Reported measurements

When GaAs (100 K) is measured, the linear thermal expansion coefficient is 2.1 10⁻⁶/K.
Researchers measured Mg (P63/mmc, hcp, along c, 78 to 90 K) and found that its linear thermal expansion coefficient is 13.8 10⁻⁶/K.
Researchers measured Cr2O3 and found that its linear thermal expansion coefficient is 7 10⁻⁶/K.
When CaF2 (Fm-3m, fluorite, 273 to 373 K) is measured, the linear thermal expansion coefficient is 19.4 10⁻⁶/K.
When Mg (P63/mmc, hcp, in the basal plane, 296.5 to 373 K) is measured, the linear thermal expansion coefficient is 23.5 10⁻⁶/K.
When SiO2 (amorphous, fused silica, 293 to 573 K) is measured, the linear thermal expansion coefficient is 0.53 10⁻⁶/K.
Researchers measured TiB2 (ceramic, 298 to 773 K) and found that its linear thermal expansion coefficient is 6.7 10⁻⁶/K.
Researchers measured BN (ceramic, hexagonal, hot-pressed, 97% BN, perpendicular to molding pressure, 297 to 1253 K) and found that its linear thermal expansion coefficient is 0.77 10⁻⁶/K.